{"formula": "FePt (P4/mmm, L1_0)", "source": "experimental", "magnetic anisotropy constant [MJ/m³]": 5}
{"formula": "Ni0.9853Cr0.0147 (K1, 77 K)", "source": "experimental", "magnetic anisotropy constant [MJ/m³]": -0.027}
{"formula": "Mn0.78Ni0.24Fe1.98O4 (90 K)", "source": "experimental", "magnetic anisotropy constant [MJ/m³]": -0.0135}
{"formula": "SrFe12O19 (M-ferrite, 298 K)", "source": "experimental", "magnetic anisotropy constant [MJ/m³]": 0.35}
{"formula": "Y1.29Ca0.75Sm0.4Lu0.56Fe4.25Ge0.75O12 (Ia-3d, film, garnet, growth-induced uniaxial Ku, epitaxial film, 1.01 um thick)", "source": "experimental", "magnetic anisotropy constant [MJ/m³]": 0.00311}
{"formula": "Ni0.8Fe2.2O4 (cubic ferrite, 293 K)", "source": "experimental", "magnetic anisotropy constant [MJ/m³]": -0.0039}
{"formula": "Mg0.25Fe2.75O4 (88 K)", "source": "experimental", "magnetic anisotropy constant [MJ/m³]": 0.0014}
{"formula": "Co0.4Ni0.6 (K1; composition in %, 293 K)", "source": "experimental", "magnetic anisotropy constant [MJ/m³]": -0.0074}
{"formula": "CoPt3 (film, uniaxial perpendicular Ku, polycrystalline MBE film grown on silica at 300 C)", "source": "experimental", "magnetic anisotropy constant [MJ/m³]": 0.38}
{"formula": "YCo5 (P6/mmm, CaCu5 type, uniaxial anisotropy energy, 298 K)", "source": "experimental", "magnetic anisotropy constant [MJ/m³]": 5.8}
{"formula": "NiFe2O4 (298 K)", "source": "experimental", "magnetic anisotropy constant [MJ/m³]": -0.0051}
{"formula": "Ni0.5Fe2.5O4 (88 K)", "source": "experimental", "magnetic anisotropy constant [MJ/m³]": 0.0039}